| composition | unit cell, lab-measured |
|---|---|
| CoCr2O4 (Fd-3m) | a = 8.329 Å |
| K0.9Na0.1AlSi3O8 (low-temperature triclinic alkali feldspar, natural sample) | a = 8.577 Å, b = 12.967 Å, c = 7.223 Å |
| LaO0.86F0.14FeAs (P4/nmm, nominal F content, 300 K) | a = 4.02 Å, c = 8.7 Å |
| MnCl2 (scacchite, rhombohedral) | a = 3.711 Å, c = 17.59 Å |
| Fe2Mo6S8 (triclinic, 300 K) | a = 6.502 Å, b = 6.466 Å, c = 6.481 Å |
| Fe16.1Cr6.9C4.5B1.5 (Fm-3m, Cr23C6 type, minimum of lattice parameter in solid solution series, at 30 mol% Cr-carboboride) | a = 10.55 Å |
| Cu2(OH)AsO4 (olivenite, P21/n11 setting, monoclinic angle alpha 90.088 deg) | a = 8.589 Å, b = 8.207 Å, c = 5.928 Å |
| AlLi (cubic) | a = 6.373 Å |
| GdRh (Pm-3m, CsCl type, 298 K) | a = 3.435 Å |
| Cs2(NpO2)2(SeO4)3 (P-421m) | a = 9.87 Å, c = 8.14 Å |
| Fe0.1Cu0.9 (powder, fcc, ball-milled supersaturated solid solution, nanocrystalline) | a = 3.621 Å |
| HgS (cinnabar, B9 type) | a = 4.14 Å, c = 9.49 Å |